Experimental results

SiO2 (α-quartz, 100 g load) by measurement -> Knoop hardness 820 kgf/mm²
BeO (ceramic, 100 g load, 99.5% BeO, density 2.87 g/cm3) by measurement -> Knoop hardness 1200 kgf/mm²
C (diamond, approximate, man-made abrasive) by measurement -> Knoop hardness 7000 kgf/mm²
MnSe ((110) face, along [001]) by measurement -> Knoop hardness 73 kgf/mm²
C (Fd-3m, diamond) by measurement -> Knoop hardness 6500 kgf/mm²
UO2 (cubic) by measurement -> Knoop hardness 700 kgf/mm²
CdTe (F-43m, zincblende) by measurement -> Knoop hardness 54 kgf/mm²
ZnS (β) by measurement -> Knoop hardness 175 kgf/mm²
AgCl0.5Br0.5 by measurement -> Knoop hardness 13 kgf/mm²
Ta3ZrC4 (100 g load) by measurement -> Knoop hardness 1300 kgf/mm²
Mo2C (120 g load) by measurement -> Knoop hardness 1800 kgf/mm²
AlSb by measurement -> Knoop hardness 400 kgf/mm²